Measured properties

Be (polycrystal, vacuum hot pressed, 293 K) | lab-measured | density 1.9 g/cm³
AgCl0.566Br0.434 | lab-measured | density 6 g/cm³
Pd0.947Ru0.053 | lab-measured | density 12 g/cm³
NiAs (niccolite, average for natural mineral samples) | lab-measured | density 7.5 g/cm³
Cu2Fe2(AsO4)2(OH)4(H2O) (P21/m, chenevixite, X-ray density) | lab-measured | density 4.6 g/cm³
NaVO3 (Pnma, β, metamunirite, synthetic, specific gravity) | lab-measured | density 2.9 g/cm³
WO2.98 (monoclinic, directly measured density) | lab-measured | density 7.2 g/cm³
CrLiGeO4 (spinel) | lab-measured | density 4.7 g/cm³